Laboratory data

[measured] Si (donor, interstitial, ion-implanted, annealed 720 C, for K): defect level below the conduction band = 0.04 eV
[measured] Si (donor, formed by heating at 300 to 500 C, for O): defect level below the conduction band = 0.13 eV
[measured] Ge (shallow state, dislocation strain field, for dislocation): defect level below the conduction band = 0.09 eV
[measured] Ge (donor or acceptor, type undetermined, for Ni): defect level below the conduction band = 0.3 eV